Measured properties

Experiment gives CuCl (at 3390 nm, cubic, r41, high frequency (clamped)) a Pockels coefficient of 2.2 pm/V.
Experiments find that Bi12TiO20 (at 514 nm, sillenite, r41 (printed as r231), 298 K) has a Pockels coefficient of 5.75 pm/V.
Experiments find that LiTaO3 (effective coefficient r_e, not a single tensor component) has a Pockels coefficient of 21.5 pm/V.
Experiment gives ZnSe (at 633 nm, r41, low frequency, unclamped) a Pockels coefficient of 2 pm/V.
Experiment gives KNbO3 (at 632.8 nm, r33, unclamped) a Pockels coefficient of 63.3 pm/V.
Experiments find that RbTiOPO4 (KTP type, r33, unclamped) has a Pockels coefficient of 33 pm/V.
Experiment gives CdS (at 633 nm, r33, clamped, magnitude only) a Pockels coefficient of 2.4 pm/V.
Experiment gives LiTaO3 (at 633 nm, effective rc = r33-(n1/n3)^3 r13, unclamped) a Pockels coefficient of 22 pm/V.
Experiments find that LiNbO3 (at 3390 nm, effective rc = r33-(n1/n3)^3 r13, unclamped) has a Pockels coefficient of 16 pm/V.
Experiments find that Sr0.61Ba0.39Nb2O6 (r13) has a Pockels coefficient of 47 pm/V.
Experiments find that LiNbO3 (r13, approximate) has a Pockels coefficient of 8.6 pm/V.
Experiments find that Pb(Zn0.2933Nb0.5867)Ti0.12O3 (r33, corrected for piezoelectric contribution, 298 K) has a Pockels coefficient of 134 pm/V.